Reported measurements

composition, source, density [g/cm³]
"Ag8SiSe6 (cubic, calculated from X-ray cell, 298 K)", experimental, 7.06
"Al3Y (hexagonal, high-temperature)", experimental, 3.6
MgTiO3, experimental, 3.89
K3B3O3F6, experimental, 2.861
Al2Si4O10(OH)2 (pyrophyllite), experimental, 2.8
Ba(Sc0.5Sb0.5)O3 (perovskite-type), experimental, 6.479
KNO3 (orthorhombic), experimental, 2.105
"Sm (rhombohedral, 298 K)", experimental, 7.52